Pt5Th has a gap of 0 eV. It is a metal.

UPt4Ir is a metallic conductor, and has no gap.

For LaPt, the gap is zero.

CaPt3P has no gap: it is a metal.